Laboratory data

## PrPt2
Experimental results
magnetic order: ferromagnetic

## FePd (P4/mmm, film, L1_0)
Experimental results
magnetic order: ferromagnetic

## Ag2NiFeF7 (weberite type)
Experimental results
magnetic order: ferrimagnetic

## GdZn2 (Imma, KHg2 type, metamagnetic)
Experimental results
magnetic order: antiferromagnetic

## CeOs4Sb12 (Im-3, filled skutterudite, below about 1 K, zero field)
Experimental results
magnetic order: antiferromagnetic

## BiCrO3 (pseudo-triclinic perovskite)
Experimental results
magnetic order: antiferromagnetic

## Pr1.90Ca0.10CuO4 (T', as-grown, Cu spin order)
Experimental results
magnetic order: antiferromagnetic

## EuS0.988Cl0.012 (Fm-3m, rock-salt)
Experimental results
magnetic order: ferromagnetic